formula & method & static permittivity \\
\hline
BeO & experiment & 6.6 \\
TiO2 (brookite) & experiment & 78 \\
CaCO3 (aragonite, at radio frequency, along c) & experiment & 7.55 \\
PrAlO3 & experiment & 25 \\
Al2O3 (ceramic, at 1 MHz, 99% Al2O3) & experiment & 9.5 \\
SiO2 (low-temperature quartz, constant mechanical stress, in the basal plane) & experiment & 4.58 \\
(Ba0.95Sr0.05)4(Sm0.8Nd0.2)9.33Ti18O54 (ceramic, microwave frequency) & experiment & 80.2 \\
SiO2 (amorphous, film, microwave dielectric film) & experiment & 4 \\
SiO2 (quartz, microwave or radio frequency, along a) & experiment & 4.5 \\
ZnTa2O6 (ceramic, at microwave frequency) & experiment & 38 \\
PbZr0.52Ti0.48O3 (ceramic) & experiment & 707 \\
Pr2O3 (film, grown by ALD) & experiment & 10.5 \\
LaInO3 (perovskite) & experiment & 39 \\
AlN (ceramic, at 145 GHz, 298 K) & experiment & 8.3 \\
CuCl (F-43m, zincblende, clamped (constant strain)) & experiment & 7.7 \\
BaTiO3 (ceramic, poled piezoelectric ceramic) & experiment & 1200 \\
LaGaO3 (distorted perovskite) & experiment & 25 \\
Ba0.45Sr0.55ZrO3 (ceramic, at 5 GHz, 293 K) & experiment & 34.8 \\
AlN (film, at 10 kHz, through film thickness, 298 K) & experiment & 10.3 \\
SrLa2Mg2W2O12 (ceramic, microwave frequency) & experiment & 22 \\
BaTiO3 (ceramic, poled, K3 along poling axis, along c, 298 K) & experiment & 1872 \\
Nd3Ga5O12 (Ia-3d, garnet, 298 K) & experiment & 12.19 \\
Ba0.76Bi0.12Na0.12TiO3 (ceramic, at 1 kHz, 298 K) & experiment & 1405 \\
SiC (P63mc, wurtzite, listed c/a implies six-layer (6H) cell) & experiment & 10.32 \\
BaTiO3 (tetragonal, clamped, along c) & experiment & 100 \\
H2O (ordinary ice, low-frequency limit of dipole dispersion, 207.35 K) & experiment & 133 \\
ZnS (P63mc, wurtzite) & experiment & 8.3 \\
DyTi0.5W0.5O4 (ceramic, scheelite, microwave frequency) & experiment & 19.8 \\
FeCr2O4 (chromite) & experiment & 11 \\
NaCl (Fm-3m, NaCl structure, 200 K) & experiment & 5.75 \\
BaTiO3 (ceramic, poled ceramic, along poling axis, constant stress) & experiment & 1700 \\
Pr0.8Gd0.2TiNbO6 (ceramic, microwave frequency) & experiment & 49.5 \\